The energy gap of Sr₂ZnSn₂OS₆ is around 3.52 eV. For Cu₂HgSnSe₄, the energy gap is 0.17 eV.